Eg(Tl2O3) = 1.4 eV. What is the gap of TlI? It is 2.8 eV.